Values from experiment

Q: What formation enthalpy has been measured for Na2S2O3 (298 K)?
A: -1123.7 kJ/mol.

Task: give the experimental result for BaSe.
Answer: formation enthalpy -393.5 kJ/mol

Q: What formation enthalpy has been measured for Li2B4O7(H2O)3?
A: -4290.9 kJ/mol.

Task: give the experimental result for SbF3 (298 K).
Answer: formation enthalpy -903.7 kJ/mol

Task: give the experimental result for KMnO4 (Pnma, orthorhombic, H0_2, 298 K).
Answer: formation enthalpy -813.4 kJ/mol

Q: What formation enthalpy has been measured for KAlH4 (298 K)?
A: -183.7 kJ/mol.

Task: give the experimental result for FeSi (P213, 298.15 K).
Answer: formation enthalpy -78.8 kJ/mol

Q: What formation enthalpy has been measured for Al2O3 (R-3c, corundum, assessed for consistency with phase equilibria, 298 K)?
A: -1675.7 kJ/mol.

Q: What formation enthalpy has been measured for PbBi4Te7 (298 K)?
A: -253 kJ/mol.

Task: give the experimental result for ZrO2 (298 K).
Answer: formation enthalpy -1090 kJ/mol

Task: give the experimental result for K2PtCl4 (298 K).
Answer: formation enthalpy -1066.9 kJ/mol

Q: What formation enthalpy has been measured for Ca3Si2O7(H2O)3 (298 K)?
A: -4782.3 kJ/mol.

Task: give the experimental result for UO2F2 (298.15 K).
Answer: formation enthalpy -1653.5 kJ/mol

Task: give the experimental result for Nb2O5 (monoclinic, 298 K).
Answer: formation enthalpy -1897 kJ/mol

Task: give the experimental result for NaHS (trigonal, 298 K).
Answer: formation enthalpy -236 kJ/mol

Task: give the experimental result for Fe4N (298 K).
Answer: formation enthalpy -10.8 kJ/mol

Task: give the experimental result for SiO2 (alpha-quartz, 298 K).
Answer: formation enthalpy -907.9 kJ/mol

Q: What formation enthalpy has been measured for HgS (red, 298 K)?
A: -57.7 kJ/mol.

Q: What formation enthalpy has been measured for ThOCl2 (298 K)?
A: -1232.6 kJ/mol.

Q: What formation enthalpy has been measured for C (diamond, relative to graphite, 298 K)?
A: 1.85 kJ/mol.

Task: give the experimental result for K2PdCl4 (298 K).
Answer: formation enthalpy -1095 kJ/mol

Q: What formation enthalpy has been measured for SrO (298 K)?
A: -590.4 kJ/mol.

Task: give the experimental result for FeF2 (tetragonal).
Answer: formation enthalpy -661 kJ/mol

Q: What formation enthalpy has been measured for AlAu2 (γ)?
A: -104.7 kJ/mol.